Laboratory data

Sc2CrRh5B2 (P4/mbm, 298 K) by measurement -> unit cell a = 9.35 Å, c = 3.06 Å
Bi (hexagonal) by measurement -> unit cell a = 4.55 Å, c = 11.86 Å
SiC (6H) by measurement -> unit cell a = 3.09 Å, c = 15.12 Å
NdTe3 (NdTe3 type) by measurement -> unit cell a = 4.36 Å
Ni3P (I-4, powder, Ni3P type, 298 K) by measurement -> unit cell c = 4.39 Å
K0.9MoO3 (Pm-3m) by measurement -> unit cell a = 3.92 Å
Ba0.5NbO3 (orthorhombic, annealed) by measurement -> unit cell a = 12.17 Å, b = 10.25 Å, c = 3.94 Å
BaZn13 (Fm-3c, NaZn13 type (D2_3)) by measurement -> unit cell a = 12.33 Å
Hg5In2Te8 (zincblende with superlattice, 298 K) by measurement -> unit cell a = 6.33 Å
U3Si2 (P4/mbm, β, D5a) by measurement -> unit cell a = 7.33 Å, c = 3.9 Å
PbCl2 (cotunnite, 299 K) by measurement -> unit cell a = 4.54 Å, b = 7.62 Å, c = 9.05 Å
Na2CaMg5Si8O22(OH)2 (richterite, 298 K) by measurement -> unit cell a = 9.91 Å, b = 17.98 Å, c = 5.27 Å
La6Cr21N23 (Fm-3m) by measurement -> unit cell a = 12.98 Å
PbS2O6(H2O)4 (hexagonal) by measurement -> unit cell a = 6.34 Å, c = 6.46 Å
Tl2Ba2CuO6 (I4/mmm, Tl2201) by measurement -> unit cell a = 3.86 Å
SrThO3 (perovskite, distorted perovskite, multiple cell) by measurement -> unit cell a = 8.84 Å, b = 8.84 Å, c = 8.84 Å
PrAl12O18N (hexagonal) by measurement -> unit cell a = 5.57 Å, c = 21.99 Å
K2CaCo(NO2)6 (J2_1 or related type, cubic) by measurement -> unit cell a = 10.19 Å
Cs2NaCrF6 (Fm-3m, cubic elpasolite, high-pressure form) by measurement -> unit cell a = 8.71 Å
Co3(PO4)2 (γ-Zn3(PO4)2 type) by measurement -> unit cell a = 7.55 Å, b = 8.36 Å, c = 5.06 Å
Gd2Ba4Cu7O15 (247, O15-delta) by measurement -> unit cell a = 3.87 Å, b = 3.88 Å, c = 50.36 Å
Ca2Pu8(SiO4)6O2 (P63/m, apatite) by measurement -> unit cell a = 9.56 Å, c = 7.03 Å
NbB2 (P6/mmm, C32, B-rich) by measurement -> unit cell a = 3.08 Å, c = 3.31 Å
Nb2Hf6O17 (powder, orthorhombic, 293 K) by measurement -> unit cell a = 4.94 Å, b = 5.1 Å, c = 5.26 Å
VFe2Se4 (350 K) by measurement -> unit cell a = 6.18 Å, b = 3.49 Å, c = 11.56 Å
NdB6 (cubic) by measurement -> unit cell a = 4.13 Å
Au0.47Mn0.53 (cubic, 442 K) by measurement -> unit cell a = 3.21 Å
SiO2 (P6422, β-quartz, high-temperature form) by measurement -> unit cell a = 4.99 Å, c = 5.45 Å
Na1.5VO0.8PO4F0.7 (P42/mnm) by measurement -> unit cell a = 9.03 Å, c = 10.63 Å
Li0.51CoO2 (R-3m) by measurement -> unit cell a = 2.8 Å, c = 14.39 Å
Al2(PO4)(OH)3 (augelite) by measurement -> unit cell a = 13.12 Å, b = 7.99 Å, c = 5.09 Å
Cu3PSe4 (enargite type) by measurement -> unit cell b = 6.69 Å